formula	ferroelectric Curie temperature (measured) [°C]
BiFeO3 (perovskite, approximate)	850
Sr0.53Ba0.47Nb2O6 (ceramic, tungsten bronze, textured 92%, TGG)	128
Pb(Co0.33Nb0.67)O3 (perovskite)	-70
LiNbO3 (50 mol% Li2O, stoichiometric)	1180
Ba0.94Ca0.06Ti0.95Zr0.05O3 (ceramic, [001]-textured ceramic)	95
Bi4Ti3O12	675
PbNb2O6 (tungsten bronze, metastable form, retained by rapid cooling with small additions)	560
Pb0.7Ca0.3TiO3 (film, sputtered film)	270
(Pb(Co0.5W0.5)O3)0.55(PbTiO3)0.45 (perovskite, approximate value, at morphotropic phase boundary composition)	310
Bi3Ti0.96Nb1.04O9 (ceramic, two-layer Aurivillius)	906
BaTiO3 (very pure; tetragonal to cubic transition)	131
BaTiO3	118